Experimental results

In the laboratory, Mg2SiO4 (wadsleyite (β)) shows an elastic constant C44 of 111.2 GPa.
In the laboratory, Ta (adiabatic, 293 K) shows an elastic constant C44 of 82.5 GPa.